- CuInS2 (at 640 nm, roquesite, R2, polished section): reflectance (measured) 22.6 %